formula	unit cell (experimental)
K2Mg(SO4)2(H2O)4 (leonite)	a = 11.78 Å, b = 9.52 Å, c = 9.88 Å
WN (P-6m2, hexagonal, WC type (Bh), possibly oxygen-containing)	a = 2.893 Å, c = 2.826 Å
LiAl(PO4)(OH) (montebrasite, C-centred triclinic cell)	a = 6.713 Å, b = 7.708 Å, c = 7.019 Å
HoGaO3 (orthorhombic perovskite-like)	a = 5.251 Å, b = 5.531 Å, c = 7.536 Å
Y3Al5O12 (cubic)	a = 12 Å
WC (P-6m2, WC type)	a = 2.9 Å, c = 2.828 Å
Sb3As (paradocrasite)	a = 7.252 Å, b = 4.172 Å, c = 4.431 Å
VH0.80 (β, body-centred tetragonal)	a = 3.03 Å, c = 3.42 Å
PbFe6(SO4)4(OH)12 (R-3m, plumbojarosite)	c = 33.67 Å
Hf (P63/mmc, hcp, average for 100% Hf samples, 298 K)	a = 3.194 Å, c = 5.051 Å
(NSF)4 (P-421c)	a = 9.193 Å, c = 4.299 Å
V2O5 (orthorhombic)	a = 11.51 Å, b = 3.56 Å, c = 4.37 Å
Ti3Si (P42/n, Ti3P type)	a = 10.206 Å, c = 5.069 Å
Bi4Ti3O12 (I4/mmm, Aurivillius, I4/mmm)	a = 3.866 Å
Sm2CoRuO6 (double perovskite)	a = 5.379 Å, b = 5.739 Å, c = 7.671 Å
Ni1.6Co0.4SiO4 (powder, olivine)	a = 4.737 Å, b = 10.165 Å, c = 5.936 Å
BI3 (powder, hexagonal)	a = 7 Å, c = 7.46 Å
TiTe2 (P-3m1)	a = 3.773 Å
PI3 (P63)	a = 7.13 Å, c = 7.41 Å
S (orthorhombic S8, 200 K)	a = 10.44 Å, b = 12.849 Å, c = 24.482 Å
Na0.56WO3 (Pm-3m, cubic perovskite)	a = 3.829 Å
TiTe3O8 (Ia-3, winstanleyite)	a = 10.963 Å
Rb2CO3 (P63/mmc, α, 873 K)	a = 5.909 Å, c = 7.843 Å
Mg0.94(BH4)(NH2)0.88 (I41, tetragonal, 300 K)	a = 5.792 Å, c = 20.632 Å
Nb3Al (cubic)	a = 5.186 Å
LiAlSi2O6(H2O) (bikitaite)	b = 4.957 Å
La0.85Zn0.15FeO3 (powder, orthorhombic perovskite)	a = 5.564 Å, b = 7.855 Å, c = 5.551 Å
Ca3SiO5 (triclinic)	a = 11.67 Å, b = 14.24 Å, c = 13.72 Å
Y3Al5O12 (Ia-3d, ceramic, garnet, Nd-doped, transparent ceramic)	a = 12.002 Å
Ca2Al(OH)6Cl0.45(CO3)0.27(H2O)2.27 (R-3c, chloro-carboaluminate AFm)	a = 5.74 Å, c = 46.74 Å
Ba8Cu4.92Si5.92Ge34.57Sn0.41 (Pm-3n, polycrystal, type-I clathrate)	a = 10.664 Å
Hg14Pd72Se14 (P4/mmm, powder, AsPd5Tl type)	a = 3.999 Å, c = 6.974 Å